Reported measurements

By experiment, one obtains for TbCo1.8B2 a Curie-Weiss temperature of 76 K.
By experiment, one obtains for (Mo0.8Pd0.2)0.99Fe0.01 (bcc, 1% Fe dissolved in the alloy, Curie-Weiss fit after subtracting host susceptibility) a Curie-Weiss temperature of -10 K.
Measurements on YbCo2Zn19.62Cu0.38 (fitted above 100 K, along [111]) yield a Curie-Weiss temperature of -4.4 K.
Measurements on LaSrMn0.5Ni0.5O4 (powder, K2NiF4 type, Curie-Weiss fit above 600 K) yield a Curie-Weiss temperature of -190 K.
Measurements on MnB yield a Curie-Weiss temperature of 575 K.
Measurements on Cs2CrOCl5 (Fm-3m, K2PtCl6 type) yield a Curie-Weiss temperature of -14 K.
Measurements on KO2 (II (tetragonal CaC2 type)) yield a Curie-Weiss temperature of -18 K.
Measurements on UBi2 yield a Curie-Weiss temperature of -53 K.
By experiment, one obtains for GdNi2P2 a Curie-Weiss temperature of -5 K.
By experiment, one obtains for La2NiO4 (approximate, from high-temperature Curie-Weiss region above 200 K) a Curie-Weiss temperature of -500 K.
Measurements on EuCo2P2 yield a Curie-Weiss temperature of 20 K.
By experiment, one obtains for ZnCr2O4 (spinel) a Curie-Weiss temperature of -392 K.
Measurements on TbN (Fm-3m, NaCl type) yield a Curie-Weiss temperature of 43 K.
Measurements on PuC yield a Curie-Weiss temperature of -70 K.
Measurements on Fe2Si2O6 (orthoferrosilite, orthorhombic pyroxene) yield a Curie-Weiss temperature of 30 K.
By experiment, one obtains for CrTiF5 a Curie-Weiss temperature of -78 K.